Reported measurements

In the laboratory, MgO (ceramic, sintered, low porosity, 296 K) shows a density of 3.58 g/cm³.
In the laboratory, Ba(Cd0.5Re0.5)O3 (perovskite-type) shows a density of 7.711 g/cm³.
According to lab measurements, CaCl2(H2O)6 (290 K) has a density of 1.6775 g/cm³.
In the laboratory, HNaBeSi3O8 (epididymite (orthorhombic), natural mineral) shows a density of 2.548 g/cm³.
In the laboratory, Li4Ti5O12 shows a density of 3.48 g/cm³.
In the laboratory, Sr(N3)2 shows a density of 2.73 g/cm³.
In the laboratory, Fe2(SO4)3 (given as specific gravity) shows a density of 3.097 g/cm³.
According to lab measurements, Se (P21/c, β-Se8 (monoclinic), X-ray density, 293 K) has a density of 4.352 g/cm³.
According to lab measurements, Cu6Sn5 (296 K) has a density of 8.3 g/cm³.
In the laboratory, Fe2O3 (hematite, mean specific gravity of gem material) shows a density of 5.2 g/cm³.
According to lab measurements, BaAl2Si2O8 (C2/c, monoclinic celsian, 298 K) has a density of 3.39 g/cm³.
In the laboratory, Li2MnSnSe4 (orthorhombic, calculated from X-ray cell) shows a density of 4.126 g/cm³.
In the laboratory, TeBr4 shows a density of 4.3 g/cm³.
According to lab measurements, Nd2SiO4Se (orthorhombic, calculated from X-ray cell, 111 K) has a density of 6.246 g/cm³.
According to lab measurements, TiN (Fm-3m, cubic, Fm3m, theoretical (X-ray) density) has a density of 5.388 g/cm³.
According to lab measurements, Ca(ClO)2(Ca(OH)2)2 has a density of 2.1 g/cm³.
In the laboratory, K2Si4O9(H2O) (orthorhombic, listed as specific gravity) shows a density of 2.417 g/cm³.
According to lab measurements, TlNO3 (orthorhombic) has a density of 5.56 g/cm³.
In the laboratory, Rh(NH3)5Cl3 (Pnma, orthorhombic) shows a density of 2.06 g/cm³.
According to lab measurements, CeB4 has a density of 5.73 g/cm³.
According to lab measurements, CaB2Si2O8 (Pnma, danburite, X-ray density from cell) has a density of 2.995 g/cm³.
In the laboratory, Pb (99.73+% purity) shows a density of 11.36 g/cm³.
In the laboratory, FeO (wustite) shows a density of 5.7 g/cm³.
In the laboratory, Cu2O (Pn-3m, cuprite) shows a density of 5.9 g/cm³.
According to lab measurements, HfN has a density of 13.6 g/cm³.
According to lab measurements, Ag0.597Pd0.403 (polycrystal, annealed) has a density of 11.1 g/cm³.
According to lab measurements, Al3NO3 (cubic, calculated from lattice parameter) has a density of 3.78 g/cm³.
In the laboratory, Li2CO3 (specific gravity) shows a density of 2.11 g/cm³.
In the laboratory, Fe0.938Si0.062 (grain-oriented, 3.20% Si by weight) shows a density of 7.66 g/cm³.
In the laboratory, LaBa2ZrO5.5 (Fm-3m) shows a density of 6.67 g/cm³.
According to lab measurements, CaSO4(H2O)2 (selenite (gypsum)) has a density of 2.32 g/cm³.
According to lab measurements, Cd (printed as specific gravity) has a density of 8.65 g/cm³.